Laboratory data

Q: What saturation magnetisation has been measured for FePt (tetragonal, 298 K)?
A: 1.43 T.

Q: What saturation magnetisation has been measured for GdFeO3 (orthoferrite, weak net moment)?
A: 0.0094 T.